Experiments find that Nb3Se4 (hexagonal) has a superconducting temperature of 1.61 K. Experiments find that In has a superconducting temperature of 3.396 K. Experiment gives Ti (P63/mmc, hcp, approximate) a superconducting temperature of 0.38 K. Experiments find that Rh3Y7 (P63mc, Fe3Th7 type) has a superconducting temperature of 0.32 K. Experiment gives Cu1.8Mo6S8 (triclinic) a superconducting temperature of 11 K. Experiment gives YBa2Cu3O7 (powder) a superconducting temperature of 92.5 K. Experiment gives Bi2Sr2CaCu2O8 (film, 2212, zero resistance, ultrathin film averaging 3.5 nm) a superconducting temperature of 64 K. Experiment gives Yb(Ba0.8Sr0.2)2Cu3O6.875 (ceramic, orthorhombic 1-2-3 type, fully oxygenated) a superconducting temperature of 80 K.